composition & method & elastic constant C11 [GPa] \\
\hline
Be (adiabatic, 298 K) & experiment & 292 \\